Experiments find that Fe0.8Ni0.2 (polycrystal, for Fe) has an activation energy of diffusion of 75 kcal/mol.
Experiments find that Ag (for Fe, 991 to 1201 K) has an activation energy of diffusion of 49.04 kcal/mol.
Experiment gives CuZn (β, disordered, 45.65-48.1 at.% Zn, for Zn, 770 to 1090 K) an activation energy of diffusion of 18.78 kcal/mol.
Experiments find that Zn (for Ni, in the basal plane, 563 to 664 K) has an activation energy of diffusion of 28.98 kcal/mol.
Experiments find that Be (for Ag, in the basal plane, 929 to 1170 K) has an activation energy of diffusion of 45.7 kcal/mol.
Experiment gives Nb (polycrystal, for C, 1373 to 1673 K) an activation energy of diffusion of 35 kcal/mol.
Experiments find that Ta (polycrystal, for N, 458 to 573 K) has an activation energy of diffusion of 37.84 kcal/mol.
Experiments find that Fe0.942Si0.058 (Fe-3 wt% Si, for Fe) has an activation energy of diffusion of 49.6 kcal/mol.
Experiment gives Ni0.957Co0.043 (for Co, 1486 to 1641 K) an activation energy of diffusion of 62.4 kcal/mol.
Experiments find that Fe (α, for N, 253 to 323 K) has an activation energy of diffusion of 18.2 kcal/mol.
Experiments find that Ta (chemical diffusion, for C, 463 to 2953 K) has an activation energy of diffusion of 38.6 kcal/mol.
Experiment gives Be (polycrystal, for V) an activation energy of diffusion of 58 kcal/mol.
Experiment gives Ti (polycrystal, β, lower-energy term of two, for Nb, 1273 to 1873 K) an activation energy of diffusion of 39.3 kcal/mol.
Experiment gives Nb (polycrystal, for O, 823 to 1373 K) an activation energy of diffusion of 25.4 kcal/mol.
Experiments find that Ti (Im-3m, β, for Ti, 1163 to 1853 K) has an activation energy of diffusion of 35 kcal/mol.
Experiments find that SnO2 (polycrystal, for Sn, 1273 to 1533 K) has an activation energy of diffusion of 118.7 kcal/mol.